{"formula": "AgBr (cation vacancy contribution, for Ag, 293 to 453 K)", "source": "measured", "activation energy of ionic conduction [eV]": 0.87}
{"formula": "Gd0.1Ce0.9O1.95 (ceramic, above 400 C, from sigma*T Arrhenius plot, sintered at 1400 C, for O)", "source": "measured", "activation energy of ionic conduction [eV]": 0.64}
{"formula": "Ba(N3)2 (along perpendicular to (001), 343 to 383 K)", "source": "measured", "activation energy of ionic conduction [eV]": 0.41}
{"formula": "Th0.92Y0.16O2.08 (fluorite, 8 mol% Y2O3 in ThO2, for O)", "source": "measured", "activation energy of ionic conduction [eV]": 1.1}
{"formula": "Li2B4S7 (amorphous, glass, for Li)", "source": "measured", "activation energy of ionic conduction [eV]": 0.33}
{"formula": "La0.85Tb0.15NbO4 (C2/c, ceramic, monoclinic fergusonite, total conductivity (grain plus grain boundary), wet air, below 500 C, from ln(sigma T), for H)", "source": "measured", "activation energy of ionic conduction [eV]": 1.16}
{"formula": "Al2O3 (extrinsic, Mg-doped, mobility enthalpy, Al interstitials assumed carriers, for Al, along c)", "source": "measured", "activation energy of ionic conduction [eV]": 4.84}
{"formula": "La0.9Tb0.1NbO4 (C2/c, ceramic, monoclinic fergusonite, total conductivity (grain plus grain boundary), wet air, below 500 C, from ln(sigma T), for H)", "source": "measured", "activation energy of ionic conduction [eV]": 1.25}
{"formula": "AgI (superionic, conductivity listed at 200 C, for Ag)", "source": "measured", "activation energy of ionic conduction [eV]": 0.1}
{"formula": "LiH (from Arrhenius fit of conductivity (not conductivity times T), 710 K to melting point, temperatures corrected)", "source": "measured", "activation energy of ionic conduction [eV]": 1.82}
{"formula": "NH4H2PO4 (for H)", "source": "measured", "activation energy of ionic conduction [eV]": 0.48}
{"formula": "Ce0.8Sm0.16Ca0.04O1.88 (ceramic, total conductivity in air, oxygen content nominal, for O, 873 to 1173 K)", "source": "measured", "activation energy of ionic conduction [eV]": 0.8}
{"formula": "La10Si6O27 (P63/m, ceramic, apatite, total conductivity, from Arrhenius plot of sigma T, for O)", "source": "measured", "activation energy of ionic conduction [eV]": 0.76}
{"formula": "AgI (for Ag, 473 K)", "source": "measured", "activation energy of ionic conduction [eV]": 0.1}
{"formula": "Li0.5La0.5TiO3 (ceramic, perovskite, dc, high-temperature end of curved Arrhenius plot (125-330 K), for Li)", "source": "measured", "activation energy of ionic conduction [eV]": 0.26}
{"formula": "ZrO2 (cubic, Y2O3-stabilised, approximate value, for O)", "source": "measured", "activation energy of ionic conduction [eV]": 1.1}
{"formula": "NaBr (Fm-3m, NaCl structure, from conductivity times T, 763 to 873 K)", "source": "measured", "activation energy of ionic conduction [eV]": 1.66}
{"formula": "Ce0.89La0.22O2.11 (fluorite, 11 mol% La2O3 in CeO2, for O)", "source": "measured", "activation energy of ionic conduction [eV]": 0.91}
{"formula": "KI (Fm-3m, NaCl structure, 723 to 948 K)", "source": "measured", "activation energy of ionic conduction [eV]": 1.62}
{"formula": "BaCe0.8Eu0.2O3 (ceramic, perovskite, bulk (grain interior) proton conduction in humid air, fit to sigma*T, oxygen-deficient O3-delta, for H)", "source": "measured", "activation energy of ionic conduction [eV]": 0.6}
{"formula": "YBa2Cu3O7 (oxygen-deficient (O7-x, x not stated), from log σT plot, for O)", "source": "measured", "activation energy of ionic conduction [eV]": 1.51}
{"formula": "Na3SbS4 (tetragonal, for Na)", "source": "measured", "activation energy of ionic conduction [eV]": 0.25}
{"formula": "Li6PS5Br (argyrodite, for Li)", "source": "measured", "activation energy of ionic conduction [eV]": 0.32}
{"formula": "NaCl (from fit of sigma times T, for Cl, 793 to 1013 K)", "source": "measured", "activation energy of ionic conduction [eV]": 2.07}
{"formula": "Zr0.84Y0.16O2 (from fit of sigma = A exp(-E/kT), for O)", "source": "measured", "activation energy of ionic conduction [eV]": 0.79}
{"formula": "HZr2(PO4)3 (polycrystal, dehydrated pellet, for H)", "source": "measured", "activation energy of ionic conduction [eV]": 0.44}
{"formula": "NaCl (high-temperature conduction slope, from loss at 1 kHz, for Na)", "source": "measured", "activation energy of ionic conduction [eV]": 0.84}
{"formula": "TlBr (below melting point)", "source": "measured", "activation energy of ionic conduction [eV]": 0.7928}
{"formula": "La2Ce1.5Zr0.5O7 (protonic, wet air (pH2O 0.025 bar), at or below 500 C, oxygen content nominal, for H)", "source": "measured", "activation energy of ionic conduction [eV]": 0.89}